- Am (listed as specific gravity): density (lab-measured) 13.67 g/cm³
- Ta2O5 (printed as specific gravity): density (lab-measured) 8.2 g/cm³
- (ZrO2)0.97(Y2O3)0.03 (ceramic, tetragonal, hot isostatically pressed 3Y-TZP): density (lab-measured) 6.1 g/cm³
- Cs2Te(S2O3)2(H2O)1.5 (Pnma, orthorhombic): density (lab-measured) 3.11 g/cm³
- CrO3 (X-ray density): density (lab-measured) 2.82 g/cm³
- Ge (diamond cubic, 293 K): density (lab-measured) 5.32 g/cm³
- Ag (silver, cubic): density (lab-measured) 10.5 g/cm³
- Mg(UO2)2(PO4)2(H2O)10 (saléeite): density (lab-measured) 3.27 g/cm³
- Gd2O3 (Eu-doped scintillator): density (lab-measured) 7.55 g/cm³
- ZnCO3 (R-3c, smithsonite, specific gravity of mineral): density (lab-measured) 4.4 g/cm³
- Al2O3 (R-3c, corundum, sapphire gemstone, printed as specific gravity): density (lab-measured) 4 g/cm³
- La (dhcp, 297 K): density (lab-measured) 6.146 g/cm³